Values from experiment

Measurements on InP (vacuum cleaved, with Ag, 77 K) yield a Schottky barrier for electrons of 0.5 eV.
By experiment, one obtains for In0.53Ga0.47As (typical value, lattice-matched to InP, with Al) a Schottky barrier for electrons of 0.2 eV.
Measurements on SiC (P63mc, 4H, C-face, hydrogen-terminated before metallization, with Au) yield a Schottky barrier for electrons of 2.07 eV.
Measurements on GaAs ((110) face, n-type, atomically clean surface, with Cu, 300 K) yield a Schottky barrier for electrons of 0.82 eV.
Measurements on GaAs ((001) face, laterally homogeneous, image-force corrected, with Au) yield a Schottky barrier for electrons of 0.94 eV.
By experiment, one obtains for Si ((111) face, n-type, resistively deposited Au contact, with Au) a Schottky barrier for electrons of 0.76 eV.
Measurements on Si (n-type Si, with YSi1.7) yield a Schottky barrier for electrons of 0.39 eV.
Measurements on Si (n-type Si, graphite contact, approximate, with C) yield a Schottky barrier for electrons of 0.54 eV.
Measurements on SiC (P63mc, 4H, n-type, typical height, with Au) yield a Schottky barrier for electrons of 1.73 eV.
Measurements on CdS (in hydrogen, interface reacted to Pt sulfide, with Pt) yield a Schottky barrier for electrons of 1.63 eV.
By experiment, one obtains for SrTiO3 (Nb-doped n-type; contact is 13 uc (La,Sr)MnO3 film, La:Sr ratio not stated; local value, unbiased interface, 300 K) a Schottky barrier for electrons of 0.87 eV.
Measurements on GaAs ((111) face, n-type, chemically etched surface, with W, 300 K) yield a Schottky barrier for electrons of 0.81 eV.
By experiment, one obtains for TiO2 ((110) face, in UHV, ideality factor 1, with Pt) a Schottky barrier for electrons of 1.5 eV.
Measurements on SiC (P63mc, 6H, n-type, CVD tungsten, before annealing, with W, 298 K) yield a Schottky barrier for electrons of 0.87 eV.
Measurements on GaAs ((110) face, n-type, clean surface, with Au) yield a Schottky barrier for electrons of 0.9 eV.
Measurements on GaAs ((100) face, n-type, S at interface, with Al) yield a Schottky barrier for electrons of 0.45 eV.
By experiment, one obtains for Si (n-type Si, with YSi2) a Schottky barrier for electrons of 0.39 eV.
Measurements on SiC (P63mc, (0001) face, 4H, n-type, with Ni) yield a Schottky barrier for electrons of 1.75 eV.
By experiment, one obtains for Si (n-type, with NbSi2) a Schottky barrier for electrons of 0.62 eV.
Measurements on Si (film, n-type metal-induced-growth poly-Si, two-step sputtered, ideality factor about 1.5, approximate, with Au, 298 K) yield a Schottky barrier for electrons of 0.7 eV.
Measurements on GaAs (film, 1e+16 carriers per cm³, MOCVD-grown GaAs, metal deposited in UHV, with Sn) yield a Schottky barrier for electrons of 0.71 eV.
By experiment, one obtains for SiC (F-43m, 3C, diode ideality factor 1.5, with Au) a Schottky barrier for electrons of 1.2 eV.
Measurements on Si (n-type, approximate, with Mo, 300 K) yield a Schottky barrier for electrons of 0.68 eV.
By experiment, one obtains for GaAs ((100) face, n-type, MBE-grown, (4x6) starting surface, with Ag) a Schottky barrier for electrons of 0.97 eV.
Measurements on Si ((111) face, n-type, with Al) yield a Schottky barrier for electrons of 0.69 eV.
By experiment, one obtains for GaN (4e+17 carriers per cm³, n-type, with Ti) a Schottky barrier for electrons of 0.58 eV.
Measurements on Si (n-type Si, with HfSi2) yield a Schottky barrier for electrons of 0.6 eV.
Measurements on ZnO ((000-1) face, O-polar, ideality factor 1.2, with Pd) yield a Schottky barrier for electrons of 0.59 eV.
By experiment, one obtains for CdTe (with Au) a Schottky barrier for electrons of 0.6 eV.
Measurements on GaAs ((100) face, n-type, as-deposited at 350 C, with Sc0.32Er0.68As) yield a Schottky barrier for electrons of 0.85 eV.
By experiment, one obtains for Al0.09Ga0.91N (film, Ni/Au contact, annealed at 300 C, apparent barrier, ideality factor 2.54, with Ni) a Schottky barrier for electrons of 0.802 eV.
Measurements on SiC (P63mc, (0001) face, 6H, n-type, Si-face, contact annealed at 600 C, with Ni) yield a Schottky barrier for electrons of 1.39 eV.